Measured properties

composition	refractive index (measured)
Mg3(PO4)2(H2O)8 (at 589 nm, bobierrite, middle principal value)	1.52
PbSO4 (at 486.1 nm, anglesite, F line, least principal value, 293 K)	1.8955
SiO2 (at 589 nm, tridymite, orthorhombic, natural, middle principal value)	1.478
CaMgSi2O6 (C2/c, at 589 nm, diopside, single value for birefringent mineral)	1.685
Mn(OH)2 (P-3m1, at 589 nm, pyrochroite, along c)	1.681
CaCO3 (Pnma, at 587.57 nm, aragonite, greatest principal value, 493 K)	1.6798
BaSO4 (barite, mean of principal indices)	1.64
ZnS (F-43m, at 589 nm, sphalerite, approximate, natural gem mineral)	2.37
CaAl2O4 (at 589 nm, monoclinic, least principal value)	1.643
YAlO3 (at 589.3 nm, least principal value)	1.9277
NiMn3O7(H2O)3 (at 589 nm, ernienickelite, along c)	1.97
FeCO3 (R-3c, at 589 nm, siderite, natural crystal, about 1% MnO, in the basal plane)	1.8728